Experimental results

W (gas phase, for CO) by measurement -> heat of adsorption 82 kcal/mol
Ir ((111) face, fcc, for CO) by measurement -> heat of adsorption 34 kcal/mol
ZnO (van der Waals adsorption, for H2, 90 to 195 K) by measurement -> heat of adsorption 1.1 kcal/mol
C (powder, graphite, graphitized carbon black Sterling MTG, isosteric, zero coverage, for C3H8) by measurement -> heat of adsorption 6.3 kcal/mol